Values from experiment

[experimental] Ni3P (tetragonal): unit cell = a = 8.95 Å, c = 4.39 Å
[experimental] Sr (Im-3m, bcc, at the hcp-bcc transition, 887 K): unit cell = a = 4.85 Å
[experimental] Sr14Cu24O41 (chain-ladder composite, orthorhombic, CuO2 chain subsystem of composite crystal): unit cell = c = 2.73 Å
[experimental] ZnBr2 (R-3m, C19): unit cell = a = 3.93 Å, c = 18.77 Å
[experimental] Tl0.8K0.2Fe3(SO4)2(OH)6 (dorallcharite): unit cell = a = 7.33 Å, c = 17.66 Å
[experimental] PdCl2 (α): unit cell = a = 3.81 Å, b = 11.08 Å, c = 3.34 Å
[experimental] SmPr2S4 (I-43d, Th3P4 type): unit cell = a = 8.64 Å
[experimental] HfO2 (monoclinic): unit cell = a = 5.11 Å, b = 5.14 Å, c = 5.29 Å
[experimental] (XeF2)(XeF4): unit cell = a = 6.64 Å, b = 7.33 Å, c = 6.4 Å
[experimental] Se (grey hexagonal): unit cell = a = 4.36 Å, c = 4.95 Å
[experimental] LaGaO3 (R-3c, powder, rhombohedral, 1273 K): unit cell = a = 5.6 Å
[experimental] Cr2Si2Te6 (hexagonal): unit cell = c = 20.66 Å